[lab-measured] RbBO2 (298 K): standard entropy = 94 J/(mol K)
[lab-measured] As2S3 (α, orpiment, 298.15 K): standard entropy = 164 J/(mol K)
[lab-measured] C70 (fullerene-C70, 298 K): standard entropy = 464 J/(mol K)
[lab-measured] Pr2O3 (hexagonal, 298.15 K): standard entropy = 156 J/(mol K)
[lab-measured] BeCl2 (orthorhombic, 298 K): standard entropy = 83 J/(mol K)
[lab-measured] Mg2SiO4 (forsterite, 298 K): standard entropy = 94 J/(mol K)
[lab-measured] NaHF2 (298 K): standard entropy = 91 J/(mol K)
[lab-measured] Fe0.875S (pyrrhotite, 298.15 K): standard entropy = 61 J/(mol K)
[lab-measured] OsO4 (298 K): standard entropy = 144 J/(mol K)
[lab-measured] Ba (298.15 K): standard entropy = 62 J/(mol K)
[lab-measured] C (diamond, 298 K): standard entropy = 2.5 J/(mol K)
[lab-measured] CaSO4 (alpha soluble): standard entropy = 108 J/(mol K)
[lab-measured] Er (P63/mmc, A3 (hcp), 298 K): standard entropy = 73 J/(mol K)
[lab-measured] NaClO3 (298.15 K): standard entropy = 126 J/(mol K)
[lab-measured] UO2(NO3)2(H2O)3 (298.15 K): standard entropy = 362 J/(mol K)
[lab-measured] AlCl3 (298.15 K): standard entropy = 111 J/(mol K)
[lab-measured] H2SiO3 (298 K): standard entropy = 134 J/(mol K)
[lab-measured] S (rhombic, 298.15 K): standard entropy = 32 J/(mol K)
[lab-measured] KI (298 K): standard entropy = 104 J/(mol K)
[lab-measured] CuI (298 K): standard entropy = 97 J/(mol K)
[lab-measured] KMg3(AlSi3O10)(OH)2 (phlogopite, 298.15 K): standard entropy = 316 J/(mol K)
[lab-measured] KBrO4: standard entropy = 170 J/(mol K)
[lab-measured] Er (P63/mmc, hcp, 298 K): standard entropy = 73 J/(mol K)
[lab-measured] NiCO3 (rhomb, 298 K): standard entropy = 86 J/(mol K)
[lab-measured] Er (P63/mmc, hcp, 298 K): standard entropy = 73 J/(mol K)
[lab-measured] SeCl4 (298 K): standard entropy = 195 J/(mol K)
[lab-measured] Na2CO3 (298 K): standard entropy = 136 J/(mol K)
[lab-measured] Sb2S3 (black, 298 K): standard entropy = 182 J/(mol K)
[lab-measured] CaI2 (298 K): standard entropy = 142 J/(mol K)
[lab-measured] MgCl2(H2O)6 (298 K): standard entropy = 366 J/(mol K)
[lab-measured] NiO (298 K): standard entropy = 39 J/(mol K)
[lab-measured] CrCl2 (Pnnm, orthorhombic, 298 K): standard entropy = 115 J/(mol K)